Measured properties

formula, source, bond length [Å]
"Gd2Br2C (P-3m1, 1T, for Gd-Br)", lab-measured, 2.946
"KSnOPO4 (shortest bond, Sn2 site (Sn2-OS1), for Sn-O)", lab-measured, 1.957
"MgCl2 (CdX2 type, for Mg-Cl)", lab-measured, 2.505
"MgSiO3 (distorted perovskite, mean of eight bonds, for Mg-O)", lab-measured, 2.21
"Ni0.97Co0.03Sb0.91As0.1Bi0.01S0.98 (P1, arsenian ullmannite, shortest Ni-S distance, for Ni-S)", lab-measured, 2.35
"K2Pb(BeF4)2 (R-3m, palmierite type, for K-F)", lab-measured, 2.54
"Ar (Fm-3m, fcc, for Ar-Ar)", lab-measured, 3.75
ZrNBr (for Zr-N), lab-measured, 2.152
"NaInO2 (R-3m, α-NaFeO2 type, for In-O)", lab-measured, 2.15
"NiS (R3m, millerite, to apex of NiS5 square pyramid, for Ni-S)", lab-measured, 2.26
"K2ZrO3 (Pnma, for Zr-O)", lab-measured, 1.92
"PuAs (Fm-3m, NaCl type (B1), for Pu-As)", lab-measured, 2.928
"Nb3Te4 (P63/m, Nb3Te4 type, for Nb-Nb)", lab-measured, 2.97
"Cs2GeP4O13 (P-1, Cs2TiP4O13 type, P4 site, shortest (terminal) bond, for P-O)", lab-measured, 1.471
"Ce3B2N4 (Immm, powder, for B-B)", lab-measured, 1.79
"Ga2O3 (β, monoclinic, tetrahedral Ga site, for Ga-O)", lab-measured, 1.83
Hg3Cl2Te2 (for Hg-Cl), lab-measured, 2.99
"Ga2O3 (β, monoclinic, octahedral Ga site, for Ga-O)", lab-measured, 2
"TiO2 (Pbca, brookite, Ti-O(IIa) bond, longest, for Ti-O, 898 K)", lab-measured, 2.05
"La0.975Ce0.025Sr2AlO5 (I4/mcm, shortest La-O(2) distance; La site shared with Sr, for La-O)", lab-measured, 2.44
"Lu5Pd4Ge8 (P21/m, shortest, Ge1-Ge2, for Ge-Ge)", lab-measured, 2.484
"TlF3 (YF3 type, single value for 8-fold coordination, for Tl-F)", lab-measured, 2.28
"FeTiH (β, orthorhombic, for Fe-H)", lab-measured, 1.579
"CuEu2S3 (Pnma, Eu(II) site, shortest, for Eu-S)", lab-measured, 2.982